Experimental results

Zn (limit T to 0 K, calorimetric) by measurement -> Debye temperature 337 K